Experiment gives Zn2SiO4 (willemite) a melting point of 1509 °C.
Experiments find that TiN has a melting point of 2940 °C.
Experiment gives La2O2S a melting point of 2070 °C.
Experiment gives Nb (annealed) a melting point of 2468 °C.